Laboratory data

[lab-measured] GaAs (acceptor, for Ag, 4 K): defect level above the valence band = 0.238 eV
[lab-measured] Si (acceptor, for Ga): defect level above the valence band = 0.071 eV
[lab-measured] Sn (gray, α, acceptor, for Al): defect level above the valence band = 0.005 eV
[lab-measured] Si (interstitial, single donor (+/0), p-type, corrected for capture cross-section, for Fe): defect level above the valence band = 0.39 eV
[lab-measured] Si (donor-acceptor level, plastically deformed p-type (B-doped) crystal, for dislocation): defect level above the valence band = 0.42 eV
[lab-measured] Ge (acceptor, for Ni): defect level above the valence band = 0.24 eV
[lab-measured] InAs (acceptor, for Ge): defect level above the valence band = 0.014 eV
[lab-measured] GaAs (single acceptor (0/-), for Co): defect level above the valence band = 0.16 eV